Measured properties

SiO2 (amorphous, film, native oxide under Ta2O5 film, with Si, SiO2's edge is higher) was studied experimentally, and its size of the conduction band offset equals 3.07 eV. CuI (with (Al0.14Ga0.86)2O3) was studied experimentally, and its size of the conduction band offset equals 1.85 eV. As measured, In0.53Ga0.47As (with InP, InP's edge is higher) is found to have a size of the conduction band offset of 0.23 eV. As measured, GaN (film, cubic, approximate, from thermionic fit to SIS diode data, with GaAs, GaN's edge is higher) is found to have a size of the conduction band offset of 0.9 eV. As measured, SiO2 (amorphous, film, with Si) is found to have a size of the conduction band offset of 3.2 eV. AlSb (with GaSb, AlSb's edge is higher, 300 K) was studied experimentally, and its size of the conduction band offset equals 0.487 eV. GaAs (with Ge, GaAs's edge is higher, 300 K) was studied experimentally, and its size of the conduction band offset equals 0.268 eV. Al2O3 (film, on Si(100), from measured gap and valence offset with Si gap 1.12 eV, with Si, Al2O3's edge is higher) was studied experimentally, and its size of the conduction band offset equals 2.37 eV. (La2O3)0.5(SiO2)0.5 (film, pulsed laser deposited film, with GaN, (La2O3)0.5(SiO2)0.5's edge is higher) was studied experimentally, and its size of the conduction band offset equals 1.4 eV. SiO2 (amorphous, film, (100) face, conventionally prepared thermal oxide, with Si) was studied experimentally, and its size of the conduction band offset equals 3.2 eV. As measured, SiC ((0001) face, 4H, type II, 8 degree miscut substrate, with ZnO) is found to have a size of the conduction band offset of 1.5 eV. Al0.74Ga1.26O3 (film, (100) face, PLD film on (100) β-Ga2O3, with Ga2O3) was studied experimentally, and its size of the conduction band offset equals 0.52 eV.